Experimental results

Researchers measured Na2SeO4 (298 K) and found that its formation enthalpy is -254 kcal/mol.
Researchers measured SrSe (Fm-3m, NaCl type, 298 K) and found that its formation enthalpy is -95 kcal/mol.
Researchers measured Hg(NCS)2 (thiocyanate) and found that its formation enthalpy is 48 kcal/mol.
Researchers measured VBr2 (P-3m1, CdI2 type, 298 K) and found that its formation enthalpy is -83 kcal/mol.